Y3Fe5O12 (garnet, tetrahedral site, for Fe, 300 K) by measurement -> hyperfine field 395 kOe
EuFeO3 (orthoferrite, extrapolated to 0 K, for Fe) by measurement -> hyperfine field 552 kOe
Co (at impurity nucleus in host metal, for Ni, 77 K) by measurement -> hyperfine field 189 kOe
Fe3O4 (magnetite, site with 0.63 mm/s isomer shift, for Fe, 298 K) by measurement -> hyperfine field 454 kOe